- Cr2S3 (P-31c, hexagonal, Cr5S6-related): unit cell (measured) c = 11.17 Å
- Mn3O4 (I41/amd, hausmannite (α, tetragonal distorted spinel), 298 K): unit cell (measured) a = 5.75 Å